Values from experiment

As measured, AlDyNi (P-62m, polycrystal, Fe2P type, spontaneous, extrapolated to zero field, 4 K) is found to have a saturation moment per atom of 2 μB.

TbCo9Si2 was studied experimentally, and its saturation moment per atom equals 0.167 μB.